formula	diffusion prefactor D0 (measured) [cm²/s]
BaO (component attributed to Ba interstitials, for Ba, 603 to 1353 K)	1e-09
Ca5(PO4)3F (apatite, 3He implanted, natural Durango apatite, for He)	0.021